Values from experiment

GaSe (at THz frequencies) was studied experimentally, and its refractive index equals 3.27. As measured, K2Pt(NO2)3Cl3 (isomer with all NO2 trans to Cl, middle principal value) is found to have a refractive index of 1.791. As measured, (PbCO3)2Pb(OH)2 (at 589 nm, along c) is found to have a refractive index of 1.94. As measured, K0.016Na0.87Ca0.114Al1.114Si2.886O8 (at 589 nm, plagioclase, natural, unheated, least principal value) is found to have a refractive index of 1.5346. As measured, Na4Zn2Si7O18(H2O)5 (Fdd2, at 589 nm, gaultite, greatest principal value) is found to have a refractive index of 1.524. Sb (film, at 282 nm, evaporated) was studied experimentally, and its refractive index equals 0.4602. K8CaSi10O25 (at 589 nm, hexagonal, along c) was studied experimentally, and its refractive index equals 1.539. CaMn(BeOH)2Si5O13(H2O)2 (Pca21, at 589 nm, chiavennite, least principal value) was studied experimentally, and its refractive index equals 1.581.